Q: What optical gap has been measured for V2O5 (film, pulsed-laser deposited at 500 °C substrate temperature, UV-vis-NIR spectroscopy)?
A: 2.12 eV.

Task: give the experimental result for MoTe2 (monolayer, A-exciton energy).
Answer: optical gap 1.1 eV

Task: give the experimental result for As2Se3 (amorphous, Tauc plot).
Answer: optical gap 1.76 eV

Q: What optical gap has been measured for Gd2SnSe5?
A: 1.7 eV.

Task: give the experimental result for Ti0.935Co0.065O2 (film, optical reflectance, 298 K).
Answer: optical gap 3.29 eV

Q: What optical gap has been measured for Si0.946H0.054 (amorphous, film, a-Si:H, 5.4 at.% H, approximate value)?
A: 1.75 eV.

Task: give the experimental result for SnS (film).
Answer: optical gap 1.38 eV

Task: give the experimental result for Si0.82H0.18 (amorphous, film, a-Si:H, 18 at.% H, deposited at 200 C, Tauc plot).
Answer: optical gap 1.75 eV

Task: give the experimental result for In2S3 (film, β, Sn-doped, Sn:In molar ratio 0.5%, direct-gap Tauc fit, Tauc plot).
Answer: optical gap 2.75 eV

Q: What optical gap has been measured for SnO2 (film, spin coated, annealed at 570 C, Tauc plot)?
A: 3.4 eV.

Task: give the experimental result for CdTe (film, doped with 100 ppm Cl, sputtered then annealed).
Answer: optical gap 1.51 eV

Task: give the experimental result for SbSI (bulk, light polarized along [001], along c, 301 K).
Answer: optical gap 1.82 eV

Q: What optical gap has been measured for TiO2 (film, doped with 1% Ru, spray pyrolysis, optical absorption)?
A: 3.8 eV.

Task: give the experimental result for HgCr2Se4 (Fd-3m, spinel, optical measurements, 78 K).
Answer: optical gap 0.44 eV

Q: What optical gap has been measured for Cu2FeSnSe4 (film, stannite, approximate, film grown at 350 C, UV-visible spectrophotometry)?
A: 1.05 eV.

Q: What optical gap has been measured for ZnIn2S4 (powder, direct Tauc plot, solvothermal in ethylene glycol at 180 C, diffuse reflectance)?
A: 2.74 eV.